In the laboratory, AlAs ((100) face, 2p, relative to valence band maximum, for Al) shows a core-level binding energy of 72.7 eV.

In the laboratory, Ca (Ca 2p3/2, for Ca) shows a core-level binding energy of 345.7 eV.

In the laboratory, TiO2 (Ti 2p3/2, nanorod array, for Ti) shows a core-level binding energy of 458.5 eV.

According to lab measurements, RbCl (3d5/2, for Rb) has a core-level binding energy of 110.9 eV.

According to lab measurements, (NH4)2MoS4 (3d5/2, referenced to C 1s = 284.3 eV, for Mo) has a core-level binding energy of 228.4 eV.

In the laboratory, Y (3d5/2, for Y) shows a core-level binding energy of 155.7 eV.

In the laboratory, Ir (4d5/2, for Ir) shows a core-level binding energy of 296.3 eV.

According to lab measurements, Rh (3d5/2, lower-binding-energy of two surface/bulk components, for Rh) has a core-level binding energy of 306.42 eV.